formula, source, unit cell
"ScTe (P63/mmc, NiAs type, 298 K)", experimental, "a = 4.12 Å, c = 6.75 Å"
"Mg2Ge (Fm-3m, antifluorite)", experimental, a = 6.38 Å
"CuGaS2 (I-42d, film, chalcopyrite)", experimental, c = 10.48 Å
"MgNaK2Ca2Al9Si27O72(H2O)18 (P63/mmc, erionite)", experimental, "a = 13.25 Å, c = 14.81 Å"
Se (trigonal (γ-Se)), experimental, "a = 4.34 Å, c = 4.95 Å"
"TaS3 (orthorhombic, listed for T below 210-218 K)", experimental, "a = 36.8 Å, b = 15.17 Å, c = 3.34 Å"
Na3Fe(SO4)3 (hexagonal), experimental, "a = 13.41 Å, c = 9.03 Å"
"PuZn2 (Fd-3m, Cu2Mg type, Zn-rich limit)", experimental, a = 7.75 Å
"CdSnO3 (R-3, ilmenite)", experimental, "a = 5.45 Å, c = 14.97 Å"
"Al2Si2O5(OH)4 (kaolinite, triclinic)", experimental, "a = 5.16 Å, b = 8.96 Å, c = 7.41 Å"
"BaNH (Fm-3m, rock salt)", experimental, a = 5.85 Å
U3Si5, experimental, "a = 3.84 Å, c = 4.07 Å"
"U4O9 (I-43d, cubic superlattice cell)", experimental, a = 21.77 Å
"Ag2HgSnSe4 (orthorhombic, large-cell end of homogeneity region, slightly off stoichiometry)", experimental, "a = 8.5 Å, b = 7.36 Å, c = 7.01 Å"
"Cs3B7O12 (monoclinic, 9-fold supercell, 293 K)", experimental, "a = 59.91 Å, b = 11.52 Å, c = 34.52 Å"
"F (α, low-temperature solid)", experimental, "a = 5.5 Å, c = 7.28 Å"